Experimental results

By experiment, one obtains for Bi2O3 (P21/c, α) a density of 9.39 g/cm³.

By experiment, one obtains for HoN a density of 10.19 g/cm³.

By experiment, one obtains for MnFe2O4 (jacobsite) a density of 4.99 g/cm³.

By experiment, one obtains for Pu (epsilon, solid at the melting point, 914 K) a density of 16.24 g/cm³.

By experiment, one obtains for PbU4O13(H2O)4 (richetite, calculated from X-ray cell) a density of 6.02 g/cm³.

By experiment, one obtains for Gd2(SeO4)3(H2O)8 (monoclinic) a density of 3.309 g/cm³.

By experiment, one obtains for CuHgSCl (orthorhombic, calculated from X-ray cell, 295 K) a density of 6.16 g/cm³.

By experiment, one obtains for Ba(Zn0.33Nb0.67)O3 (perovskite-type) a density of 6.511 g/cm³.

Measurements on Ni0.922Si0.078 (furnace-cooled from 1273 K, 293 K) yield a density of 8.66 g/cm³.

Measurements on ZrB (Fm-3m, NaCl type, from X-rays) yield a density of 6.7 g/cm³.

Measurements on Ca5(PO4)3OH (P63/m, hydroxylapatite, calculated from X-ray cell) yield a density of 3.16 g/cm³.

Measurements on H3NBH3 (tetragonal (high-temperature), from X-ray cell) yield a density of 0.74 g/cm³.

By experiment, one obtains for SiC (polycrystal, β, CVD material) a density of 3.21 g/cm³.

By experiment, one obtains for KCl0.2Br0.8 (cubic, 298 K) a density of 2.613 g/cm³.

By experiment, one obtains for SrSO4 (Pnma, celestite, 298 K) a density of 3.96 g/cm³.

By experiment, one obtains for Y3Al5O12 (ceramic, 1.1% Nd-doped, transparent ceramic) a density of 4.55 g/cm³.

By experiment, one obtains for KCl (Fm-3m, NaCl structure, 295 K) a density of 1.9882 g/cm³.

By experiment, one obtains for (Al2O3)1.74(GeO2) (ceramic, germanium mullite) a density of 3.66 g/cm³.

Measurements on Pd (from specific gravity) yield a density of 12 g/cm³.

Measurements on NaB14.84 yield a density of 2.44 g/cm³.

By experiment, one obtains for K2Ba(CrO4)2 (from specific gravity) a density of 3.65 g/cm³.

By experiment, one obtains for Pb2Br2CO3 (synthetic tetragonal crystals, specific gravity, 288 K) a density of 6.55 g/cm³.

By experiment, one obtains for Al2Si4O10(OH)2 (pyrophyllite, approximate, natural mineral) a density of 2.79 g/cm³.

By experiment, one obtains for SrTiO3 (theoretical (fully dense) density) a density of 5.11 g/cm³.

By experiment, one obtains for CeB6 (cubic) a density of 4.82 g/cm³.

Measurements on MgHAsO4(H2O)7 (roesslerite) yield a density of 1.9 g/cm³.

Measurements on Zn3As2 (300 K) yield a density of 5.578 g/cm³.

By experiment, one obtains for Au (specific gravity of mineral, rounded) a density of 19.3 g/cm³.

Measurements on Pb(Yb0.5Ta0.5)O3 (perovskite-type) yield a density of 10.184 g/cm³.

By experiment, one obtains for GeO2 (tetragonal) a density of 6.229 g/cm³.

Measurements on MoSe2 (P63/mmc, 2H) yield a density of 6.9 g/cm³.

Measurements on C (Fd-3m, polycrystal, diamond, CVD diamond, binder-free) yield a density of 3.51 g/cm³.